| composition | diffusion prefactor D0 [cm²/s], measured |
|---|---|
| Fe (Fm-3m, polycrystal, γ, for Hf, 1438 to 1593 K) | 90000 |
| Ge (for Zn, 773 to 1073 K) | 10 |
| Al0.4748Zn0.5252 (polycrystal, for Zn, 585 to 782 K) | 0.162 |
| Nb (self-diffusion, for Nb) | 1.3 |
| Pr (P63/mmc, polycrystal, dhcp, for Ag, 883 to 1043 K) | 0.14 |
| Co (polycrystal, 1133 K to Curie temperature, for Mn) | 0.0315 |
| PbS (doped 0.5 mol% Bi2S3, annealed at stoichiometric sulfur pressure, for Pb, 773 to 1073 K) | 4.5e-06 |
| NiO (volume diffusion, in air, self-diffusion coefficient without tracer correlation factor, for Ni, 1573 to 2023 K) | 0.35 |
| Zr (P63/mmc, polycrystal, α, for Nb, 1013 to 1130 K) | 6.6e-06 |
| Co (Fm-3m, fcc, for Co, 923 to 1743 K) | 2.54 |
| CdS (for In, along c, 923 to 1203 K) | 60 |
| K (Im-3m, bcc, for Na, 273.15 to 335.15 K) | 0.058 |
| Li (Im-3m, bcc, 6Li/7Li isotope tracer, for Li, 308 to 451 K) | 0.12 |
| Pr (for Cu, 1090 to 1190 K) | 0.057 |
| Cr0.26Fe0.74 (for Cr, 1223 to 1593 K) | 0.156 |
| Ag0.725Cd0.275 (for Cd, 773 to 1173 K) | 0.25 |